Laboratory data

formula & method & work function [eV] \\
\hline
W ((110) face, apparent Richardson work function, low-temperature region, 1400 to 1850 K) & experiment & 5.1 \\
Na (Im-3m, film, (110) face, bcc, deposited on W(110), face not verified) & experiment & 2.8 \\
Ag (Fm-3m, fcc (A1)) & experiment & 4.51 \\
Ti (clean surface in vacuum) & experiment & 3.95 \\
Si (p-type) & experiment & 4.8 \\
Be (thermionic) & experiment & 4.98 \\
ThC2 & experiment & 3.5 \\
Bi2S3 & experiment & 5.3 \\
C (diamond) & experiment & 4.8 \\
Ta ((110) face, 1200 to 1600 K) & experiment & 4.75 \\
NiSi & experiment & 4.7 \\
Pt (approximate value) & experiment & 5.6 \\